Measured properties

When Pu (α, primitive monoclinic, 294 K) is measured, the monoclinic angle β is 101.79 °.
Researchers measured Fe3(PO4)2 (sarcopside) and found that its monoclinic angle β is 90.97 °.
When Fe2V4O13 (monoclinic) is measured, the monoclinic angle β is 102 °.
Researchers measured YCa4O(BO3)3 and found that its monoclinic angle β is 101.19 °.